Reported measurements

Pb5(PO4)3Cl (pyromorphite) was studied experimentally, and its density equals 6.8 g/cm³.
As measured, Hg2I2 (tetragonal, X-ray density) is found to have a density of 7.7 g/cm³.
As measured, AgBr (Fm-3m) is found to have a density of 6.47 g/cm³.
As measured, Zn3P2 (288 to 298 K) is found to have a density of 4.55 g/cm³.
As measured, Au0.687Ag0.313 (80 wt% Au, 20 wt% Ag contact alloy, average value, 293 K) is found to have a density of 16.1 g/cm³.
As measured, MgFe(CO3)2 (pistomesite) is found to have a density of 3.42 g/cm³.
As measured, Ca2Al3O6(OH)(H2O) (Cmce, X-ray density) is found to have a density of 2.74 g/cm³.
LaS (cubic) was studied experimentally, and its density equals 5.75 g/cm³.